Experimental results

compound, source, refractive index
"BaBe2Si2O7 (Pna21, at 589 nm, barylite, natural, Langban, middle principal value)", experimental, 1.7
Mg2Al14O23 (spinel), experimental, 1.7
CsI (undoped), experimental, 1.8
(NH4)2Fe(SO4)2(H2O)6 (at 589 nm), experimental, 1.5
"TlAl(SO4)2(H2O)12 (at 486.1 nm, alum)", experimental, 1.5
"Na(NH4)H(PO4)(H2O)4 (at 589 nm, triclinic, middle principal value)", experimental, 1.4
"CaMg(SiO3)2 (at 589 nm, diopside, single value)", experimental, 1.7
"Na10Ca3(SO4)8(H2O)6 (at 589 nm, hydroglauberite, least principal value)", experimental, 1.5
"CaF2 (infrared, near transmission peak)", experimental, 1.4
"SiO2 (C2/c, at 589 nm, coesite, average over directions)", experimental, 1.6
NaI (Tl-doped), experimental, 1.8
"CaMg(CO3)2 (at 671 nm, dolomite, natural crystal, in the basal plane)", experimental, 1.7
"SiO2 (amorphous, at 589 nm, silica glass (lechatelierite))", experimental, 1.5
"TiO2 (P42/mnm, at 589 nm, rutile, natural mineral, along c)", experimental, 2.9
"SrHPO4 (at 589 nm, least principal value, 298 K)", experimental, 1.6
"K0.039Na0.745Ca0.216Al1.216Si2.784O8 (at 589 nm, plagioclase, heat-treated, after heat treatment, greatest principal value)", experimental, 1.5
"Tl0.97K0.03Al(SO4)2(H2O)12 (at 656 nm, alum, 283 to 296 K)", experimental, 1.5
"Ba2CaMgAl2F14 (at 589 nm, usovite, middle principal value)", experimental, 1.4
"NH4Al(SeO4)2(H2O)12 (at 589 nm, alum)", experimental, 1.5
"AsS (at 589 nm, realgar, natural mineral, greatest principal value)", experimental, 2.7
"Gd3Ga5O12 (film, garnet)", experimental, 1.9
"Si (film, evaporated film)", experimental, 3.4
"FeAl2(SO4)4(H2O)22 (at 589 nm, halotrichite, greatest principal value)", experimental, 1.5
"ZnO (P63mc, at 589 nm, zincite, single value listed for anisotropic crystal)", experimental, 2